Cu4SnS4 has a 0.92 eV band gap.

IrSn2 is metallic, so its band gap is 0 eV.